Laboratory data

Ge2Bi2Te5 (trigonal, calculated from lattice parameters) by measurement -> density 7.244 g/cm³
FeSi2 by measurement -> density 5.06 g/cm³
Ag3CuS2 (I41/amd, jalpaite, X-ray density from cell) by measurement -> density 6.827 g/cm³
Ta6Cl15 by measurement -> density 5.1 g/cm³
Ti0.9V0.1C0.5 (fcc) by measurement -> density 4.551 g/cm³
Ag (550 K) by measurement -> density 10.345 g/cm³
Th (bcc, high-temperature phase, stable 1360-1750 C) by measurement -> density 11.1 g/cm³
AgPbSb3S6 (andorite) by measurement -> density 5.38 g/cm³
W (Im-3m, bcc, uncertain, 298 K) by measurement -> density 19.35 g/cm³
Ni0.78Fe0.22 (Fm-3m, polycrystal, fcc) by measurement -> density 8.604 g/cm³
CaAl2SiO6 (C2/c, Ca-Tschermaks (clinopyroxene)) by measurement -> density 3.438 g/cm³
Na8Pb2(Ge2S6)2 (monoclinic, calculated from X-ray cell) by measurement -> density 3.543 g/cm³
Nb2N by measurement -> density 8.231 g/cm³
FeS2 (Pa-3, pyrite, 298 K) by measurement -> density 4.95 g/cm³
Na2SO4 (orthorhombic, from aqueous solution) by measurement -> density 2.68 g/cm³
Sr(Cr0.5Os0.5)O3 (perovskite-type) by measurement -> density 7.075 g/cm³
ZnGa2Se4 (defect chalcopyrite, structure assignment uncertain) by measurement -> density 5.21 g/cm³
SiO2 (amorphous, film, grown in 20 atm steam) by measurement -> density 2.31 g/cm³
Na (Im-3m, bcc, 293 K) by measurement -> density 0.968 g/cm³
Cu (99.9% purity) by measurement -> density 8.92 g/cm³
Sr(SO3)2(H2O)4 (trigonal) by measurement -> density 2.373 g/cm³
CaCuSi4O10 (P4/ncc, cuprorivaite, calculated from cell) by measurement -> density 3.09 g/cm³
PCl5 (194 K) by measurement -> density 2.205 g/cm³
CdTe (zinc blende) by measurement -> density 5.8 g/cm³